Experimental results

[experimental] Ba2NaNb5O15 (at 633 nm, orthorhombic, r42, low frequency (0 MHz)): Pockels coefficient = 92 pm/V
[experimental] KNbO3 (at 632.8 nm, r232, clamped): Pockels coefficient = 360 pm/V
[experimental] BaTiO3 (at 633 nm, tetragonal 4mm, rc = r33 - (no/ne)^3 r13, clamped): Pockels coefficient = 19 pm/V
[experimental] ZnSe (at 10600 nm, r41, low frequency): Pockels coefficient = 2.2 pm/V
[experimental] BaTiO3 (tetragonal, point group 4mm, r13, 303 K): Pockels coefficient = 8 pm/V
[experimental] Ba2NaNb5O15 (at 633 nm, orthorhombic, tungsten bronze type, r23): Pockels coefficient = 13 pm/V
[experimental] CdTe (at 10600 nm, r41, 298 K): Pockels coefficient = 6.8 pm/V
[experimental] LiNbO3 (R3c, at 633 nm, r33, unclamped, congruent composition): Pockels coefficient = 32 pm/V